Experimental results

As measured, (CeO2)4(SO3)3(H2O)12 (at 589 nm, greatest principal value) is found to have a refractive index of 1.638.
As measured, NaAlAsO4F (at 589 nm, durangite) is found to have a refractive index of 1.673.
BaTiO3 (uniaxial form, typical value, in the basal plane) was studied experimentally, and its refractive index equals 2.416.
As measured, Ca6Si3O12(H2O) (at 589 nm, greatest principal value) is found to have a refractive index of 1.664.
As measured, Fe2TiO5 (at 671 nm, pseudobrookite, lithium line, middle principal value) is found to have a refractive index of 2.39.
As measured, NaF (at 750 nm) is found to have a refractive index of 1.3231.
Ca2Al2V(SiO4)3(OH) (at 589 nm, mukhinite, middle principal value) was studied experimentally, and its refractive index equals 1.733.
As measured, EuCl3(H2O)6 (at 589.3 nm, monoclinic, middle principal value) is found to have a refractive index of 1.5784.
BaAl2Si2O8 (at 589 nm, paracelsian) was studied experimentally, and its refractive index equals 1.5824.
Na2Co(SO4)2(H2O)4 (at 589 nm, middle principal value) was studied experimentally, and its refractive index equals 1.517.
As measured, C (at 550 nm, diamond) is found to have a refractive index of 2.42.
As measured, Mg2CaCl6(H2O)12 (at 589 nm, tachydrite, along c) is found to have a refractive index of 1.513.